Values from experiment

Pb0.98La0.02Zr0.64675Ti0.34825O3 (ceramic, rhombohedral, theoretical density from X-ray cell) was studied experimentally, and its density equals 8 g/cm³.
Ca(H2PO4)2 (triclinic, 289 K) was studied experimentally, and its density equals 2.5 g/cm³.
As measured, Ca4(AlO2)8(SiO2)8(H2O)16 (gismondine) is found to have a density of 2.3 g/cm³.
ZnFe4(SO4)6(OH)2(H2O)20 (P-1, zincocopiapite) was studied experimentally, and its density equals 2.1 g/cm³.
Al2O3 (ceramic, 99% alumina, 298 K) was studied experimentally, and its density equals 3.9 g/cm³.
As measured, Ag10Ge3S11 (monoclinic, calculated from lattice parameters) is found to have a density of 5.4 g/cm³.
As measured, NpN is found to have a density of 14 g/cm³.
Co2Zr was studied experimentally, and its density equals 8.5 g/cm³.